CsMgI3 has a 4.8 eV gap. CeMg3 is a metal, with no gap.